## MgO (Kodak Irtran 5)
Experimental results
linear thermal expansion coefficient: 12 10⁻⁶/K

## SiC (hexagonal, 75 K)
Experimental results
linear thermal expansion coefficient: 0.09 10⁻⁶/K

## Fe5Si3 (300 K)
Experimental results
linear thermal expansion coefficient: 8.2 10⁻⁶/K

## CaTiO3 (perovskite)
Experimental results
linear thermal expansion coefficient: 11 10⁻⁶/K

## Cu (commercial purity, grade T1)
Experimental results
linear thermal expansion coefficient: 17 10⁻⁶/K

## ZnSe
Experimental results
linear thermal expansion coefficient: 7.7 10⁻⁶/K

## Cs2CuCl2Br2 (powder, along b, 275 K)
Experimental results
linear thermal expansion coefficient: 59 10⁻⁶/K

## Fe (bcc, 294 K)
Experimental results
linear thermal expansion coefficient: 12 10⁻⁶/K